Q: What defect level below the conduction band has been measured for Si (acceptor (-/0), activation enthalpy, n-type, for Ni)?
A: 0.45 eV.

Q: What defect level below the conduction band has been measured for Si (substitutional, deep level, for Co)?
A: 0.22 eV.

Q: What defect level below the conduction band has been measured for Si (double donor, 0/+ level, metastable state of negative-U centre, for oxygen-related thermal double donor)?
A: 0.05 eV.

Task: give the experimental result for CdS (excited state of Eu2+, not ground state, for Eu).
Answer: defect level below the conduction band 0.13 eV

Task: give the experimental result for C (diamond, donor, thermal activation energy, for P).
Answer: defect level below the conduction band 0.6 eV

Q: What defect level below the conduction band has been measured for GaAs (deep donor, one of two further levels, for O)?
A: 1.2 eV.

Task: give the experimental result for Ge (second acceptor level, for Au).
Answer: defect level below the conduction band 0.2 eV

Task: give the experimental result for SiC (4H, 0/- transition, hexagonal site, semi-insulating, for C vacancy with H, 77 K).
Answer: defect level below the conduction band 1.26 eV

Q: What defect level below the conduction band has been measured for Si (polycrystal, acceptor level, p-type multicrystalline Si, for FeB pair)?
A: 0.29 eV.

Task: give the experimental result for Al0.5In0.5P (film, oxygen-related deep level, approximate, nearly independent of Al content, for O).
Answer: defect level below the conduction band 0.9 eV

Task: give the experimental result for SiC (P63mc, 4H, electron trap, shallower of two levels, for Ti).
Answer: defect level below the conduction band 0.11 eV

Task: give the experimental result for KI (donor, thermal dissociation energy W from exp(-W/2kT), additively coloured crystal, for F centre).
Answer: defect level below the conduction band 1.7 eV

Task: give the experimental result for SiC (4H, Z1/2 centre, n-type 20 um epilayer, for C vacancy).
Answer: defect level below the conduction band 0.647 eV

Q: What defect level below the conduction band has been measured for Si (charge transition (-/0), for vacancy-antimony complex)?
A: 0.44 eV.

Q: What defect level below the conduction band has been measured for Si (nitrogen-related level, as-grown float-zone n-type, for N)?
A: 0.28 eV.

Task: give the experimental result for Si (for Mn).
Answer: defect level below the conduction band 0.39 eV